Reported measurements

Cr0.3Pd0.7 (approximate) | measured | Néel temperature 44 K
URu2Si2 (spin-density-wave transition) | measured | Néel temperature 17 K
Dy2O2S (P-3m1) | measured | Néel temperature 5.8 K
NdRh4B4 | measured | Néel temperature 1.3 K
Sr0.56Ba0.44MnO3 (P4mm, tetragonal perovskite, approximate, G-type, quoted for x = 0.44 and 0.45 together) | measured | Néel temperature 210 K
GdFeO3 (perovskite, Fe sublattice ordering, slightly canted) | measured | Néel temperature 650 K
SrEr2O4 (Pnma, CaFe2O4 type) | measured | Néel temperature 0.75 K
CoAl0.2Rh1.8O4 (spinel) | measured | Néel temperature 25 K
CrAs0.2Sb0.8 | measured | Néel temperature 500 K
Pd2MnAl | measured | Néel temperature 240 K
Sr2TbRuO6 (double perovskite) | measured | Néel temperature 41 K
BaNiF4 (BaMnF4 type) | measured | Néel temperature 70 K
YBa2Cu3O6 | measured | Néel temperature 400 K
YMnO3 (Pnma, orthorhombic, approximate value) | measured | Néel temperature 40 K
Gd12Br17C6 (approximate) | measured | Néel temperature 30 K
GdCl3(H2O)6 | measured | Néel temperature 0.18 K
Co(NH4)2(SO4)2(H2O)6 | measured | Néel temperature 0.08 K
CuCl2(H2O)2 | measured | Néel temperature 4.3 K
Fe3BO6 (weak ferromagnet (canted antiferromagnet)) | measured | Néel temperature 508 K
Tb (paramagnet to helical antiferromagnet) | measured | Néel temperature 229 K
CdCr2O4 (Fd-3m, spinel) | measured | Néel temperature 8 K
Er (antiferromagnetic (helical or modulated) to paramagnetic transition) | measured | Néel temperature 85 K
MnO | measured | Néel temperature 117 K
UN1.73 (body-centred cubic) | measured | Néel temperature 33 K
Ce (P63/mmc, β, dhcp, cubic sites) | measured | Néel temperature 12 K
TbMn6Ge6 | measured | Néel temperature 427 K
GdPb3 | measured | Néel temperature 17 K
GdBa2Cu3O7 (ordering of Gd moments, superconducting compound) | measured | Néel temperature 2.2 K
CoCl2(H2O)2 (approximate) | measured | Néel temperature 18 K
URu2Si2 (CeCu2Si2 type, hidden order transition) | measured | Néel temperature 18 K
NpSn3 | measured | Néel temperature 9 K
NaMnF4 | measured | Néel temperature 13 K